Reported measurements

Q: What Knoop hardness has been measured for Ge (973 K)?
A: 83 kgf/mm².

Task: give the experimental result for Cd0.55Mn0.45Te (F-43m, zincblende).
Answer: Knoop hardness 76 kgf/mm²

Q: What Knoop hardness has been measured for (ZnS)0.947(CuGaS2)0.053 (F-43m, zincblende)?
A: 250 kgf/mm².

Q: What Knoop hardness has been measured for Mo2C (100 g load)?
A: 1600 kgf/mm².

Task: give the experimental result for Al (polycrystal, annealed).
Answer: Knoop hardness 24 kgf/mm²

Q: What Knoop hardness has been measured for MnO (Fm-3m, (001) face, rocksalt, along [110])?
A: 285 kgf/mm².

Q: What Knoop hardness has been measured for MgAl2O4 (spinel, 1000 g load)?
A: 1140 kgf/mm².

Q: What Knoop hardness has been measured for BN (F-43m, cubic)?
A: 4500 kgf/mm².

Task: give the experimental result for SiC (polycrystal, CVD material, 100 g load, 297 K).
Answer: Knoop hardness 3000 kgf/mm²

Q: What Knoop hardness has been measured for SiC (P63mc, 6H)?
A: 2480 kgf/mm².

Task: give the experimental result for Si (298 K).
Answer: Knoop hardness 1100 kgf/mm²

Task: give the experimental result for CaSO4(H2O)2 (gypsum).
Answer: Knoop hardness 50 kgf/mm²

Q: What Knoop hardness has been measured for SiO2 (100 g load, perpendicular to optic axis)?
A: 790 kgf/mm².

Q: What Knoop hardness has been measured for SiC (CVD, 950 g load, 1070 K)?
A: 790 kgf/mm².

Task: give the experimental result for C (diamond, average diamond).
Answer: Knoop hardness 7000 kgf/mm²

Task: give the experimental result for SmB66 (polycrystal, 100 g load).
Answer: Knoop hardness 2510 kgf/mm²

Q: What Knoop hardness has been measured for ZrN?
A: 1510 kgf/mm².

Q: What Knoop hardness has been measured for InSb?
A: 225 kgf/mm².

Task: give the experimental result for ZrB2.
Answer: Knoop hardness 2300 kgf/mm²

Task: give the experimental result for Ag (fcc).
Answer: Knoop hardness 28 kgf/mm²

Task: give the experimental result for KBr (200 g load).
Answer: Knoop hardness 7 kgf/mm²

Q: What Knoop hardness has been measured for CdS?
A: 62 kgf/mm².

Task: give the experimental result for ThO2 (Fm-3m, fluorite, 100 g load).
Answer: Knoop hardness 945 kgf/mm²

Task: give the experimental result for KBr (200 g load).
Answer: Knoop hardness 6 kgf/mm²

Task: give the experimental result for Mo2C (120 g load).
Answer: Knoop hardness 1800 kgf/mm²

Task: give the experimental result for BN (F-43m, (111) face, cubic, 500 g load, along [110]).
Answer: Knoop hardness 4500 kgf/mm²

Q: What Knoop hardness has been measured for WC?
A: 2700 kgf/mm².

Task: give the experimental result for Al2O3 (R-3c, corundum, Verneuil, indenter axis parallel to c, before thermal treatment, along c).
Answer: Knoop hardness 2350 kgf/mm²

Task: give the experimental result for CaF2 (fluorite).
Answer: Knoop hardness 175 kgf/mm²

Q: What Knoop hardness has been measured for U3Si2?
A: 796 kgf/mm².

Q: What Knoop hardness has been measured for WSi2 (120 g load)?
A: 1430 kgf/mm².

Task: give the experimental result for Th0.977Ca0.023O1.977 (ceramic, ThO2 + 0.5 wt% CaO, sintered; 500 g load, 298 K).
Answer: Knoop hardness 640 kgf/mm²